Yttrium monophosphide is characterized by a band gap of around 1.0 eV.

What is the band gap of YFe4P12? It has none, as it is a metal.